{"formula": "Fe0.6Al0.4 (disordered bcc, average over Fe environments, for Fe, 298 K)", "source": "experimental", "hyperfine field [T]": 19}
{"formula": "IrF6 (for Ir, 4.2 K)", "source": "experimental", "hyperfine field [T]": 188}
{"formula": "Eu3Fe5O12 (Ia-3d, garnet, Eu site, for Eu, 300 K)", "source": "experimental", "hyperfine field [T]": 34}
{"formula": "Fe2MnAl (bcc disordered, for Fe, 298 K)", "source": "experimental", "hyperfine field [T]": 13}
{"formula": "Fe0.88N0.12 (α' martensite, site I' (second Fe neighbour of N), virgin martensite, for Fe)", "source": "experimental", "hyperfine field [T]": 35}
{"formula": "BaFe10Mn2O19 (hexaferrite, 2a site, for Fe, 80 K)", "source": "experimental", "hyperfine field [T]": 51}
{"formula": "FeOOH (akaganeite (β), sextet with 28% area, for Fe, 4.2 K)", "source": "experimental", "hyperfine field [T]": 48}
{"formula": "Fe3O4 (magnetite, site with isomer shift 0.68 mm/s, for Fe, 300 K)", "source": "experimental", "hyperfine field [T]": 46}
{"formula": "Fe0.55Ni0.45 (fcc, mean of hyperfine field distribution, disordered alloy, for Fe)", "source": "experimental", "hyperfine field [T]": 30}
{"formula": "Y3Fe5O12 (tetrahedral Fe3+ site, for Fe, 78 K)", "source": "experimental", "hyperfine field [T]": 46}
{"formula": "YCo4B (6i site, 0.5 wt% 57Fe probe, for Fe, 293 K)", "source": "experimental", "hyperfine field [T]": 14}
{"formula": "Fe (film, bcc, bulk-like component of 2 nm 57Fe layers in B/Fe/Ag multilayer, for Fe, 298 K)", "source": "experimental", "hyperfine field [T]": 32}
{"formula": "Fe3Si (DO3, ordered phase, higher-field sextet, for Fe)", "source": "experimental", "hyperfine field [T]": 31}
{"formula": "BaFe12O19 (powder, 4f2 site, for Fe, 298 K)", "source": "experimental", "hyperfine field [T]": 51}
{"formula": "NdCl3(H2O)6 (for Nd)", "source": "experimental", "hyperfine field [T]": 157}
{"formula": "EuFe2As2 (saturation value, for Fe)", "source": "experimental", "hyperfine field [T]": 8.5}